Measured properties

## La (atomisation enthalpy at 25 C, 298 K)
Experimental results
cohesive energy: 431 kJ/mol

## As (atomization enthalpy at 25 C, 298 K)
Experimental results
cohesive energy: 302 kJ/mol

## Pd (atomisation enthalpy at 298 K, 298 K)
Experimental results
cohesive energy: 378 kJ/mol

## Os (enthalpy of atomization at 298 K, 298 K)
Experimental results
cohesive energy: 791 kJ/mol